According to lab measurements, Mg2SiO4 (beta) has a bulk modulus of 174 GPa. In the laboratory, Re (P63/mmc, hcp) shows a bulk modulus of 334 GPa. In the laboratory, InP (F-43m, zincblende, derived from measured elastic constants, 300 K) shows a bulk modulus of 71.1 GPa. In the laboratory, CsCl (Pm-3m, CsCl type, mean cation polyhedral modulus, equals crystal's by symmetry) shows a bulk modulus of 18.2 GPa.